KNO3 | experimental | heat of fusion 11 kJ/mol
Mg | experimental | heat of fusion 8.56 kJ/mol
HCN (I) | experimental | heat of fusion 8.4057 kJ/mol
KCl (Fm-3m, B1) | experimental | heat of fusion 25.5 kJ/mol
Zn3Sb2 | experimental | heat of fusion 50.6 kJ/mol
LiCl | experimental | heat of fusion 19.8 kJ/mol
Mn (δ) | experimental | heat of fusion 12.06 kJ/mol
AgCl | experimental | heat of fusion 13.2 kJ/mol
Re2O7 (orthorhombic) | experimental | heat of fusion 62.8 kJ/mol
Tl2SiSe3 | experimental | heat of fusion 28 kJ/mol
CuFeO2 (β) | experimental | heat of fusion 64.4 kJ/mol
Rb (cubic) | experimental | heat of fusion 2.26 kJ/mol
Na2CO3 | experimental | heat of fusion 29.678 kJ/mol
ReOF4 | experimental | heat of fusion 13.5 kJ/mol
SnCl2 | experimental | heat of fusion 14.52 kJ/mol
As | experimental | heat of fusion 24.44 kJ/mol
O2 (solid, at triple point, per mole O2) | experimental | heat of fusion 0.4448 kJ/mol
MgCl2(H2O)6 (C2/m) | experimental | heat of fusion 34.3 kJ/mol
O2 (solid, at triple point) | experimental | heat of fusion 0.4448 kJ/mol
Re2O7 | experimental | heat of fusion 64.18 kJ/mol
LiCl (cubic) | experimental | heat of fusion 19.7 kJ/mol
AlCl3 (465.6 K) | experimental | heat of fusion 35.56 kJ/mol
P (α-white) | experimental | heat of fusion 0.627 kJ/mol
UO2 (Fm-3m, fluorite) | experimental | heat of fusion 70 kJ/mol
CsHSO4 | experimental | heat of fusion 9.6 kJ/mol
N2 (β (hexagonal)) | experimental | heat of fusion 0.721 kJ/mol
V | experimental | heat of fusion 21.13 kJ/mol
Si | experimental | heat of fusion 50.55 kJ/mol
BiI3 | experimental | heat of fusion 39.2 kJ/mol
Al | experimental | heat of fusion 10.7 kJ/mol
In | experimental | heat of fusion 3.263 kJ/mol
MgBr2 (hexagonal) | experimental | heat of fusion 39.3 kJ/mol